Values from experiment

composition & method & magnetic order \\
\hline
Cd2Os2O7 (pyrochlore) & experiment & antiferromagnetic \\
KMnCl3 (tetragonal) & experiment & antiferromagnetic \\
CsFeF4 (powder, β, 4.2 K) & experiment & antiferromagnetic \\
CePd2Si (Pnma, Fe3C type) & experiment & ferromagnetic \\
CoPt & experiment & ferromagnetic \\
Co0.988Fe0.012 (dhcp) & experiment & ferromagnetic \\
Mn3Al2Ge3O12 (Ia-3d, noncollinear) & experiment & antiferromagnetic \\
TmCuAl (Fe2P type) & experiment & ferromagnetic \\